Values from experiment

Measurements on SmS (electronic collapse, black to golden) yield a transition pressure of 0.65 GPa.
Measurements on CuI (173 K) yield a transition pressure of 1.59 GPa.